Laboratory data

When LiH is measured, the electronic permittivity is 3.61.

When InP (F-43m, zincblende, from oscillator fit) is measured, the electronic permittivity is 9.61.